Experimental results

## BiSCl (orthorhombic, paraelectric)
Measured results
unit cell: a = 7.751 Å, b = 9.992 Å, c = 3.995 Å

## Na2S2O4
Measured results
unit cell: a = 6.544 Å, b = 6.559 Å, c = 6.404 Å

## Sr(AuF6)2 (powder)
Measured results
unit cell: a = 9.535 Å

## PtZn1.7 (powder, epsilon, hP2.7)
Measured results
unit cell: a = 4.111 Å, c = 2.745 Å

## UPt4Ge12 (Im-3, filled skutterudite)
Measured results
unit cell: a = 8.589 Å

## CoGa2O4 (Fd-3m, partly inverse spinel, inversion parameter 0.45)
Measured results
unit cell: a = 8.307 Å

## CdAl2O4
Measured results
unit cell: a = 14.21 Å

## Ca2B6O11(H2O)13 (inyoite)
Measured results
unit cell: a = 10.63 Å, b = 12.06 Å